Laboratory data

compound	formation enthalpy (experimental) [kJ/mol]
CaMoO4 (298 K)	-1544.6
Ca3(PO4)2 (β, low-temperature form, 298 K)	-4120.8
Ni3Si (298 K)	-149.1
Na2S2 (298 K)	-397